Measured properties

formula & method & superconducting temperature [K] \\
\hline
YBa2Cu3O7 (ceramic, orthorhombic oxygen-defect perovskite, slightly oxygen deficient, O7-delta) & experiment & 92 \\